Reported measurements

compound & method & unit cell \\
\hline
Mg2TiO4 (Fd-3m, polycrystal, spinel, slowly cooled) & experiment & a = 8.441 Å \\
MoO3 (film, orthorhombic, CVD film annealed at 300 C in oxygen) & experiment & a = 3.955 Å, b = 13.9 Å, c = 3.71 Å \\
MnO2 (Fd-3m, high-temperature cubic) & experiment & a = 8.036 Å \\
PbBi4Se0.7Te6.3 (trigonal, quenched from 500 C) & experiment & a = 4.38 Å, c = 23.9 Å \\
Li7Ti5O12 (electrochemically lithiated) & experiment & a = 8.354 Å \\
La2Ni7 (P63/mmc, powder, Ce2Ni7 type) & experiment & a = 5.058 Å, c = 24.71 Å \\
HoMnO3 (P63cm, hexagonal) & experiment & a = 6.136 Å, c = 11.42 Å \\
BiTeI (P-3m1, hexagonal) & experiment & a = 4.31 Å, c = 6.83 Å \\
LaMnO3 (powder, orthorhombic perovskite, doubled monoclinic pseudo-cell (a = c), 15% of Mn as Mn4+, 298 K) & experiment & a = 7.829 Å, b = 7.761 Å, c = 7.829 Å \\
Ca(UO2)2(PO4)2(H2O)6.5 (H5_10 type) & experiment & a = 6.99 Å, c = 8.44 Å \\
Mg3Si4O10(OH)2 (talc, triclinic) & experiment & a = 5.29 Å, b = 9.173 Å, c = 9.46 Å \\
Cu7.22GeS5.22I0.78 (cubic) & experiment & a = 10.012 Å \\
La1.85Sr0.15CuO4 & experiment & a = 3.777 Å \\
SrO (Fm-3m, NaCl type, 298 K) & experiment & a = 5.162 Å \\
Li & experiment & a = 3.479 Å \\
Cs2SeCl6 (Fm-3m, cubic) & experiment & a = 10.26 Å \\
BaO (Fm-3m, NaCl type) & experiment & a = 5.542 Å \\
CoTe (P63/mmc, NiAs type, composition may deviate from nominal) & experiment & a = 3.89 Å, c = 5.36 Å \\
K2CaCo(NO2)6 (J2_1 or related) & experiment & a = 10.19 Å \\
Bi28Cr2O45 (ceramic, tetragonal, contains dissolved Zn and Sb, in ZnO varistor ceramic) & experiment & a = 7.76 Å, c = 5.75 Å \\
W5Si3 (P63/mcm, Mn5Si3 type, Nowotny phase) & experiment & a = 7.16 Å, c = 4.83 Å \\
CuNa2(PO3)4 & experiment & a = 9.398 Å, b = 13.304 Å, c = 7.717 Å \\
La6Ni6P17 (bcc) & experiment & a = 10.169 Å \\
AgCuSe (orthorhombic, fivefold superstructure of tetragonal cell) & experiment & b = 20.35 Å \\
EuBa2Cu3O7 (nominal O7) & experiment & c = 11.704 Å \\
Sm3Fe5O12 (garnet) & experiment & a = 12.529 Å \\
GdH2 (Fm-3m, fluorite, 298 K) & experiment & a = 5.303 Å \\
Cs3Lu2Br9 (R-3c, powder, Cs3Tl2Cl9 type) & experiment & a = 13.5 Å, c = 19.31 Å \\
Cr2O3 (R-3c, D5_1 type (corundum)) & experiment & a = 4.95 Å, c = 13.61 Å \\
LaC2 (I4/mmm, C11) & experiment & a = 3.93 Å, c = 6.56 Å \\
Cu2ZnSiS4 (orthorhombic) & experiment & a = 7.435 Å \\
Ga2MnNi (cubic austenite) & experiment & a = 5.84 Å \\